Laboratory data

K4(UO2)(PO4)2 (P42/nmc) was studied experimentally, and its unit cell equals a = 6.985 Å, c = 11.865 Å.
NaF (cF8) was studied experimentally, and its unit cell equals a = 4.63 Å.
As measured, YBa2Cu3O6.11 (P4/mmm, tetragonal, 10 K) is found to have a unit cell of a = 3.856 Å, c = 11.793 Å.
Sb (R-3m, A7, hexagonal axes) was studied experimentally, and its unit cell equals a = 4.301 Å, c = 11.222 Å.
Tl2Ba2Ca2Cu3O10 (tetragonal) was studied experimentally, and its unit cell equals a = 3.85 Å, c = 35.88 Å.
As measured, FeAs (MnP type) is found to have a unit cell of b = 3.373 Å.
As measured, CuKPO4 is found to have a unit cell of b = 9.72 Å.
NaCrS2 was studied experimentally, and its unit cell equals a = 3.554 Å.
As measured, Fe23Lu6 (Fm-3m, Th6Mn23 type) is found to have a unit cell of a = 12 Å.
Cu9Al4 (P-43m, γ2 (D8_3), phase in aluminium bronze) was studied experimentally, and its unit cell equals a = 8.69 Å.
As measured, Nb0.489Zr0.396Mo0.115 (Im-3m, polycrystal, bcc β solid solution, quenched) is found to have a unit cell of a = 3.384 Å.
As measured, Mg2SiO4 (α, forsterite) is found to have a unit cell of a = 4.753 Å, b = 10.19 Å, c = 5.978 Å.
As measured, Tl2Mn2(SO4)3 (P213, langbeinite) is found to have a unit cell of a = 10.229 Å.
As measured, U3O8 (α) is found to have a unit cell of a = 6.716 Å, b = 11.96 Å, c = 4.147 Å.
As measured, Ta3Be2 (P4/mbm, U3Si2 type) is found to have a unit cell of a = 6.5 Å, c = 3.32 Å.
Rb6HgS4 (hexagonal) was studied experimentally, and its unit cell equals a = 10.34 Å, c = 7.942 Å.
As measured, Bi2Sr2Ca2Cu3O10 (film, n=3 (2223), c-axis oriented MBE film, nominal composition, oxygen content not determined) is found to have a unit cell of c = 37.1 Å.
MgGeO3 (powder, orthorhombic perovskite, quenched high-pressure phase, at 1 bar, 298 K) was studied experimentally, and its unit cell equals a = 4.946 Å, b = 5.1 Å, c = 7.233 Å.
Nd (P63/mmc, dhcp, along a) was studied experimentally, and its unit cell equals a = 3.658 Å.
SrB6 (Pm-3m, CaB6 type) was studied experimentally, and its unit cell equals a = 4.195 Å.
PuOS (tetragonal) was studied experimentally, and its unit cell equals a = 3.8 Å, c = 6.59 Å.
As measured, Nb3B4 (Ta3B4 type) is found to have a unit cell of a = 3.305 Å, b = 14.08 Å, c = 3.137 Å.
As measured, Pb6Bi2S9 (heyrovskyite) is found to have a unit cell of b = 31.393 Å.
Ta3Cr3N (Fd-3m, eta (filled Ti2Ni type)) was studied experimentally, and its unit cell equals a = 11.43 Å.
Nd2SeSiO4 was studied experimentally, and its unit cell equals a = 6.182 Å, b = 7.174 Å, c = 11.024 Å.
As measured, Sr (Im-3m, bcc, at the hcp-bcc transition, 887 K) is found to have a unit cell of a = 4.849 Å.
ZnSiO3 (R-3, ilmenite) was studied experimentally, and its unit cell equals a = 4.746 Å, c = 13.757 Å.
Ga0.475Al0.525PO4 (291 K) was studied experimentally, and its unit cell equals a = 4.923 Å, c = 10.987 Å.
As measured, Cr0.25Ni0.45Fe2.3O4 (Fd-3m, powder, spinel) is found to have a unit cell of a = 8.359 Å.
Ba0.5Pb0.5Cr2S4 (powder, hexagonal) was studied experimentally, and its unit cell equals a = 21.737 Å, c = 3.44 Å.
As measured, GaN is found to have a unit cell of a = 3.185 Å.
Sr0.35Ba0.65Nb2O6 (undoped, a and b refined separately) was studied experimentally, and its unit cell equals a = 12.481 Å, b = 12.484 Å, c = 3.965 Å.